Reported measurements

[experimental] Nb0.37Ti0.63 (Im-3m, bcc, Nb-47 wt% Ti): superconducting temperature = 9 K